{"formula": "AgBr (exciton peak plus binding energy, optical absorption, 4.2 K)", "source": "measured", "smallest direct gap [eV]": 4.44}
{"formula": "GaP", "source": "measured", "smallest direct gap [eV]": 2.89}
{"formula": "Si (at k = 0, 300 K)", "source": "measured", "smallest direct gap [eV]": 3.2}
{"formula": "Pb0.95Mn0.05Te (Fm-3m, NaCl type, p-type and n-type, optical, 298 K)", "source": "measured", "smallest direct gap [eV]": 0.38}
{"formula": "Bi2S3 (film, electrodeposited film)", "source": "measured", "smallest direct gap [eV]": 1.7}
{"formula": "GaP0.9As0.1 (polycrystal, 1e+17 carriers per cm³, electroreflectance, 300 K)", "source": "measured", "smallest direct gap [eV]": 2.6}
{"formula": "PbS (Fm-3m, rocksalt, 300 K)", "source": "measured", "smallest direct gap [eV]": 0.41}